Measured properties

According to lab measurements, Mn(HSO4)2 (P21/c, 298 K) has a standard entropy of 52.9 cal/(mol K).